As measured, YBa2Cu3O7 (slightly oxygen-deficient, O7-x) is found to have a superconducting temperature of 93 K. Bi (amorphous, film, vapor-quenched film) was studied experimentally, and its superconducting temperature equals 6 K.